Experiments find that Fe0.8512Ni0.1488 (polycrystal, for Ni, 1433 to 1663 K) has a diffusion prefactor D0 of 5 cm²/s.
Experiment gives V (for V, 1633 to 2103 K) a diffusion prefactor D0 of 214 cm²/s.
Experiments find that GaAs (for Sn, 1173 to 1423 K) has a diffusion prefactor D0 of 8e-06 cm²/s.
Experiments find that Si (intrinsic Si, neutral-vacancy component, for P) has a diffusion prefactor D0 of 3.85 cm²/s.
Experiments find that Fe0.985Cr0.015 (for Fe, 953 to 1093 K) has a diffusion prefactor D0 of 4.2 cm²/s.
Experiment gives Ti (β, bcc, for H, 923 to 1273 K) a diffusion prefactor D0 of 0.00195 cm²/s.
Experiments find that Ta (α, for D, 293 to 423 K) has a diffusion prefactor D0 of 0.00049 cm²/s.
Experiment gives Al2O3 (for Pu, 1473 to 1723 K) a diffusion prefactor D0 of 1.54e+08 cm²/s.
Experiment gives TiN (Fm-3m, polycrystal, rock-salt, chemical diffusion, for N, 1573 to 1873 K) a diffusion prefactor D0 of 4.4 cm²/s.
Experiment gives Pt (for Co, 1173 to 1423 K) a diffusion prefactor D0 of 20 cm²/s.
Experiments find that Na (Im-3m, bcc, low-temperature term of two-exponential fit, for Na) has a diffusion prefactor D0 of 0.004 cm²/s.
Experiments find that CdMg3 (disordered, for Cd, 428 to 554 K) has a diffusion prefactor D0 of 1.2e-06 cm²/s.